| formula | density [g/cm³], lab-measured |
|---|---|
| As (rhombohedral, metallic form) | 5.73 |
| KAsW2O9 (P212121, orthorhombic, calculated from X-ray cell) | 5.457 |
| C60 (fcc 3D polymer, monomer compressed at 15 GPa, 550 C; pseudo-cubic cell, true symmetry possibly R-3) | 2.82 |
| Sn2P2O7 (amorphous, 298 K) | 4.57 |
| C (Fd-3m, diamond, natural, average of 35 diamonds, 298 K) | 3.5152 |
| Cu3P | 7.15 |
| (NH4)4P2O7(H2O)1 (monoclinic) | 1.54 |
| SrLaAlO4 (I4/mmm, tetragonal) | 5.93 |
| BeAl2O4 (Pnma, alexandrite, Cr3+-doped laser crystal) | 3.69 |
| ZrN (listed as bulk density) | 7.1 |
| UGeSe (tetragonal, calculated from X-ray lattice parameters) | 9.86 |
| Ag8SnSe6 (directly measured density, 298 K) | 7.01 |
| Te (crystalline) | 6.3 |
| Ca2Al0.276Fe1.724O5 (Pnma, X-ray density) | 3.943 |
| La2SnSe5 (tetragonal) | 6.23 |
| V2O5(H2O)3 (navajoite) | 2.56 |
| Ni0.925Ti0.075 (polycrystal, 293 K) | 8.64 |
| SrO (Fm-3m, rock salt, X-ray density, 298 K) | 5.009 |
| CaCrO4 (293 K) | 3.22 |
| CsNO3 (hexagonal) | 3.687 |
| NiB | 7.13 |
| Al2O3 (ceramic) | 3.89 |
| TlTbTe2 (monoclinic) | 7.37 |
| VN (Fm-3m, rocksalt, X-ray density) | 6.04 |